Laboratory data

Measurements on Ni0.488Fe0.512 (50% Ni by weight) yield a Curie temperature of 500 °C.
Measurements on Fe yield a Curie temperature of 771 °C.
By experiment, one obtains for MnAs (magnetism lost gradually on heating up to this temperature) a Curie temperature of 45 °C.
By experiment, one obtains for Fe2O3 (γ, spinel) a Curie temperature of 590 °C.
Measurements on Mg1.2Fe1.6Ti0.2O4 (Fd-3m, polycrystal, spinel, quenched from 900 C) yield a Curie temperature of 174 °C.
Measurements on Pr2(Fe0.9Co0.1)14B (polycrystal, nanocrystalline ribbon) yield a Curie temperature of 385 °C.
Measurements on FeNiCrO4 (inverse spinel) yield a Curie temperature of 325 °C.
Measurements on Ca2FeReO6 (ordered perovskite) yield a Curie temperature of 265 °C.
Measurements on Fe78Si10B12 (amorphous) yield a Curie temperature of 460 °C.
Measurements on Li0.36Zn0.2Ni0.08Fe2.36O4 (ceramic, spinel) yield a Curie temperature of 566 °C.
Measurements on Fe2.4Ti0.6O4 (titanomagnetite TM60) yield a Curie temperature of 150 °C.
Measurements on Bi2DyFe3.8Al1.2O12 (film, garnet) yield a Curie temperature of 175 °C.